MnAu (tetragonally distorted CsCl type, ordered) by measurement -> magnetic order antiferromagnetic
Tb0.8Pr0.2 (P63/mmc, hcp, hcp phase formed martensitically below 30 K) by measurement -> magnetic order ferromagnetic